Measured properties

Q: What unit cell has been measured for NiTe2 (P-3m1, CdI2 type)?
A: a = 3.87 Å.

Q: What unit cell has been measured for CuAsS (lautite)?
A: a = 11.35 Å, b = 5.456 Å, c = 3.749 Å.

Q: What unit cell has been measured for InSbSe3 (α, orthorhombic)?
A: c = 3.92 Å.

Q: What unit cell has been measured for UO4(H2O)2?
A: a = 6.51 Å, b = 4.21 Å, c = 8.78 Å.

Q: What unit cell has been measured for Bi4S3 (R-3m, ikunolite)?
A: a = 4.15 Å, c = 39.19 Å.

Task: give the experimental result for Zn (hcp).
Answer: unit cell a = 2.66 Å, c = 4.95 Å

Task: give the experimental result for Na6.9Ca3.1(SO4)6(OH)1.1 (P-6, apatite).
Answer: unit cell a = 9.443 Å, c = 6.886 Å

Q: What unit cell has been measured for W2C (hexagonal)?
A: a = 2.986 Å, c = 4.712 Å.

Q: What unit cell has been measured for MgSiN2 (wurtzite-related)?
A: a = 5.279 Å, b = 6.476 Å, c = 4.992 Å.

Task: give the experimental result for PbNb3S6 (hexagonal Pb1/3NbS2 intercalate).
Answer: unit cell a = 5.759 Å

Q: What unit cell has been measured for GaAs (300 K)?
A: a = 5.65 Å.

Q: What unit cell has been measured for Ag0.4Cu1.6Se (Fm-3m, fcc, 573 K)?
A: a = 5.826 Å.

Task: give the experimental result for (NH4)2PdCl4 (P4/mmm, H1_5 tetragonal).
Answer: unit cell a = 7.218 Å, c = 4.27 Å

Q: What unit cell has been measured for FeCO3 (R-3c, siderite, about 95% FeCO3)?
A: a = 4.72 Å, c = 15.46 Å.

Q: What unit cell has been measured for (Sr0.775La0.225)4Fe3O10 (I4/mmm, Ruddlesden-Popper n = 3)?
A: a = 3.888 Å, c = 28.181 Å.

Q: What unit cell has been measured for YbSi1.4 (orthorhombic Cmcm average structure, small average cell)?
A: a = 4.159 Å, b = 23.51 Å, c = 3.775 Å.